Values from experiment

In the laboratory, BeO (ceramic, at 145 GHz, 298 K) shows a static permittivity of 6.7.
According to lab measurements, Zn2SiO4 (ceramic, willemite, microwave frequency, sintered at 1280-1340 C) has a static permittivity of 6.6.
According to lab measurements, Dy2O3 (polycrystal, 298 K) has a static permittivity of 12.1.
According to lab measurements, CoTiO3 (ceramic, at microwave frequency) has a static permittivity of 19.5.
According to lab measurements, AgCl has a static permittivity of 10.9.
In the laboratory, NH4H2PO4 (along a, 155 K) shows a static permittivity of 90.
According to lab measurements, Sr0.7La0.3Ti0.7Al0.3O3 (ceramic, at 9.3 GHz) has a static permittivity of 52.
According to lab measurements, Ca2La4Ti5O18 (ceramic, microwave frequency) has a static permittivity of 49.3.
In the laboratory, Pb0.952Ba0.024Sr0.024(Sc0.5Nb0.5)0.16(Mg0.3333Nb0.6667)0.17(Ni0.3333Nb0.6667)0.17Zr0.13Ti0.37O3 (ceramic, perovskite, poled ceramic, along poling axis, along c) shows a static permittivity of 5500.
According to lab measurements, Mn4Nb2O9 (ceramic, ordered corundum-type, at microwave frequencies) has a static permittivity of 16.
According to lab measurements, AlN (substrate, typical value) has a static permittivity of 8.8.
According to lab measurements, LiNbO3 (trigonal (3m), low frequency, in the basal plane) has a static permittivity of 78.
According to lab measurements, AlO(OH) (diaspore, radio frequencies, natural mineral, along a) has a static permittivity of 7.7.
According to lab measurements, I2 (eps22, at 50 kHz to 10 MHz, along b, 298 K) has a static permittivity of 3.
According to lab measurements, CaMgSi2O6 (diopside) has a static permittivity of 7.16.
According to lab measurements, SrTiO3 (ceramic) has a static permittivity of 240.
In the laboratory, GeO2 (film, thermally grown on Ge through SiO2 cap) shows a static permittivity of 5.3.
According to lab measurements, ZnO (bulk, 300 K) has a static permittivity of 9.
In the laboratory, BaTiO3 (along spontaneous polarisation, along c) shows a static permittivity of 140.
In the laboratory, La0.6933Ti0.92Al0.08O3 (ceramic, at 4.8 GHz) shows a static permittivity of 66.9.
According to lab measurements, BaO (60 Hz to 60 MHz, 248 to 333 K) has a static permittivity of 34.
According to lab measurements, BeO (commercial packaging insulator) has a static permittivity of 6.7.
According to lab measurements, GaAs (zincblende, unclamped) has a static permittivity of 12.5.
In the laboratory, Pb0.87La0.13(Zr0.7Ti0.3)0.9675O3 (ceramic, fired at 1350 C, after 4 kV/mm DC treatment, 298 K) shows a static permittivity of 2407.